C (Fd-3m, film, diamond, CVD polycrystalline, tangential to film) | measured | thermal conductivity 1610 W/(m K)
ZnS (multispectral-grade CVD, 298 K) | measured | thermal conductivity 27.2 W/(m K)
Au (commercially pure, 298 K) | measured | thermal conductivity 315 W/(m K)
Cu3SbSe4 (300 K) | measured | thermal conductivity 2.2 W/(m K)
Pt (polycrystal, annealed, 296 K) | measured | thermal conductivity 70 W/(m K)
Hf (hcp, commercially pure, 0.2-3% Zr, 273 K) | measured | thermal conductivity 23.3 W/(m K)
Pb (373 K) | measured | thermal conductivity 33.4 W/(m K)
Al (298 K) | measured | thermal conductivity 216.8 W/(m K)
B (298 K) | measured | thermal conductivity 27.4 W/(m K)
Al2O3 (ceramic, 99.9% Al2O3, translucent, 568 K) | measured | thermal conductivity 14.4 W/(m K)
CaMg(CO3)2 (dolomite, mineral cement in sandstone, 293 K) | measured | thermal conductivity 5.3 W/(m K)
C (graphite, Acheson (artificial) graphite, 973 K) | measured | thermal conductivity 93.5 W/(m K)
MgAl2O4 (ceramic, spinel, corrected to zero porosity, 673 K) | measured | thermal conductivity 10.2 W/(m K)
TaC | measured | thermal conductivity 50 W/(m K)
Ir (573 K) | measured | thermal conductivity 152 W/(m K)
NaF (100 K) | measured | thermal conductivity 90 W/(m K)